{"formula": "NdCo9Si2 (I41/amd, BaCd11-derived tetragonal, average over Co neighbours of 32i site, for Co-Co)", "source": "lab-measured", "bond length [Å]": 2.5}
{"formula": "RuO2 (P42/mnm, rutile, for Ru-O)", "source": "lab-measured", "bond length [Å]": 1.9}
{"formula": "BiI3 (for Bi-I)", "source": "lab-measured", "bond length [Å]": 3.1}
{"formula": "La0.7Ca0.3MnO3 (perovskite, Mn-O2 bond, shorter, for Mn-O)", "source": "lab-measured", "bond length [Å]": 2}
{"formula": "K2MnF3SO4 (Pbcn, for Mn-O)", "source": "lab-measured", "bond length [Å]": 2}
{"formula": "BaNi9P5 (P63/mmc, for Ba-P)", "source": "lab-measured", "bond length [Å]": 3.4}
{"formula": "ZnSe (cubic, for Zn-Se)", "source": "lab-measured", "bond length [Å]": 2.5}
{"formula": "Fe2SiO4 (fayalite (α, olivine), shortest at M1 site, for Fe-O)", "source": "lab-measured", "bond length [Å]": 2.1}
{"formula": "FeF3 (for Fe-F)", "source": "lab-measured", "bond length [Å]": 1.9}
{"formula": "Mg3Al2Si3O12 (Ia-3d, garnet, octahedral Y site, for Al-O)", "source": "lab-measured", "bond length [Å]": 1.9}
{"formula": "BaPb3 (R-3m, BaPb3 type, shortest distance, in face-sharing octahedra, for Pb-Pb)", "source": "lab-measured", "bond length [Å]": 3.2}
{"formula": "NaCl (Fm-3m, rocksalt, for Na-Cl, 293 K)", "source": "lab-measured", "bond length [Å]": 2.8}
{"formula": "Na10Be4Si4O17 (P-43m, Be-O(1), three per tetrahedron, for Be-O)", "source": "lab-measured", "bond length [Å]": 1.6}
{"formula": "CaPdF4 (I4/mcm, KBrF4 type, for Pd-F)", "source": "lab-measured", "bond length [Å]": 2}
{"formula": "HoP5O14 (Pnma, orthorhombic III, mean over coordination polyhedron, for Ho-O)", "source": "lab-measured", "bond length [Å]": 2.3}
{"formula": "Cs6Ga2P4 (P21/c, terminal bond, for Ga-P)", "source": "lab-measured", "bond length [Å]": 2.2}
{"formula": "Br2 (solid, intramolecular, for Br-Br)", "source": "lab-measured", "bond length [Å]": 2.3}
{"formula": "Li2B4O7 (mean over LiO4 tetrahedron, for Li-O)", "source": "lab-measured", "bond length [Å]": 2}
{"formula": "CeZn3 (Pnma, YZn3 type, for Zn-Zn)", "source": "lab-measured", "bond length [Å]": 2.6}
{"formula": "Na (for Na-Na)", "source": "lab-measured", "bond length [Å]": 3.7}
{"formula": "MnB2 (AlB2 type, for Mn-B)", "source": "lab-measured", "bond length [Å]": 2.3}
{"formula": "KCu(CN)2 (P21/c, for Cu-N)", "source": "lab-measured", "bond length [Å]": 2}
{"formula": "Al2SiO5 (Pnma, sillimanite, tetrahedral Al, for Al-O)", "source": "lab-measured", "bond length [Å]": 1.8}
{"formula": "In4Te3 (Pnnm, In4Se3 type, for In-In)", "source": "lab-measured", "bond length [Å]": 2.8}
{"formula": "RbBH4 (Fm-3m, face-centred cubic, for Rb-B)", "source": "lab-measured", "bond length [Å]": 3.5}
{"formula": "Mg3NF3 (Pm-3m, powder, cubic, for Mg-N)", "source": "lab-measured", "bond length [Å]": 2.1}
{"formula": "Al2Cs6P4 (P21/c, ring bonds, for Al-P)", "source": "lab-measured", "bond length [Å]": 2.3}
{"formula": "Li2CeN2 (P-3m1, for Ce-N)", "source": "lab-measured", "bond length [Å]": 2.5}
{"formula": "La (hexagonal, to closest atom out of basal plane, for La-La)", "source": "lab-measured", "bond length [Å]": 3.7}
{"formula": "NaBr (for Na-Br, 300 K)", "source": "lab-measured", "bond length [Å]": 3}
{"formula": "Rb2UO4 (I4/mmm, tetragonal, shorter uranyl bond (2x), for U-O)", "source": "lab-measured", "bond length [Å]": 1.9}
{"formula": "K2Zr2O5 (Pnna, β, shortest of six Zr-O distances, for Zr-O)", "source": "lab-measured", "bond length [Å]": 2}